formula & method & band gap [eV] \\
\hline
CdS (pigment cadmium yellow) & experiment & 2.6 \\
Ba3Te(Zn2Ge)Ge2O14 (trigonal) & experiment & 4.0 \\
TeI (P-1, α, direct, optical absorption, 300 K) & experiment & 1.3 \\
Mg0.34Zn0.66O (film, epitaxial PLD film on c-plane sapphire) & experiment & 4.0 \\
ZnTiO3 & experiment & 3.1 \\
MgSe (F-43m, zincblende) & experiment & 4.0 \\
BP (F-43m, sphalerite, 298 K) & experiment & 2.2 \\
HgI2 (300 K) & experiment & 2.1 \\